Measured properties

composition & method & density [g/cm³] \\
\hline
RbH2PO4 (I-42d, H2_2) & experiment & 2.869 \\
MgAl2O4 (300 K) & experiment & 3.576 \\
Nb2AlC (P63/mmc, theoretical density from lattice parameters) & experiment & 6.5 \\
Ti (α, hexagonal) & experiment & 4.5 \\
Na0.5Pb1.75GeSe4 (cubic, calculated from X-ray cell, 173 K) & experiment & 6.427 \\
B4C (whisker) & experiment & 2.5 \\
Al2TiO5 (298 K) & experiment & 3.73 \\
ZrB12 (Fm-3m, powder, UB12 type, X-ray density) & experiment & 3.611 \\